[measured] Al2O3 (ruby, ruby, about 0.05 wt% Cr2O3): melting point = 2050 °C
[measured] Mo3Ge: melting point = 1749 °C
[measured] PH3: melting point = -134 °C
[measured] Cd2Nb2O7 (cubic, approximate): melting point = 1410 °C
[measured] NaAg(CN)2: melting point = 471 °C
[measured] Zr4Si3 (incongruent (peritectic)): melting point = 2225 °C
[measured] Si (crystalline): melting point = 1410 °C
[measured] AgTaCl6 (incongruent): melting point = 374 °C
[measured] Pt0.949Ir0.051 (5 wt% Ir): melting point = 1795 °C
[measured] Xe (solid, triple point at 81.6 kPa): melting point = -111.75 °C
[measured] Al2Sb2I12 (monoclinic): melting point = 150 °C
[measured] FeI2 (hexagonal): melting point = 587 °C
[measured] Cs2SO4: melting point = 995 °C
[measured] Mo (bcc): melting point = 2620 °C
[measured] NaF (villiaumite): melting point = 996 °C
[measured] PuCl3 (hexagonal): melting point = 760 °C
[measured] Cu2HgSnSe4 (congruent): melting point = 708 °C
[measured] WSi2 (tetragonal): melting point = 2160 °C
[measured] SiHCl3: melting point = -128.2 °C
[measured] Pt0.826Rh0.174 (nominal 10 wt% Rh): melting point = 1853 °C
[measured] H4P2O7: melting point = 71.5 °C
[measured] SnBr4: melting point = 31 °C
[measured] Ge4As2Te7 (trigonal, incongruent): melting point = 493 °C
[measured] Mo2B5: melting point = 2100 °C
[measured] Fe (α): melting point = 1535 °C
[measured] Si0.78Ge0.22: melting point = 1215 °C
[measured] Ba2NaNb5O15: melting point = 1438 °C
[measured] GaP (F-43m, zincblende, under dissociation pressure of about 3.5 MPa): melting point = 1477 °C
[measured] Mg3(BO3)2: melting point = 1410 °C
[measured] FXeOClO3 (solid, melts with decomposition): melting point = 16.5 °C
[measured] CoGeTe (incongruent, approximate): melting point = 725 °C
[measured] S (β, monoclinic): melting point = 120 °C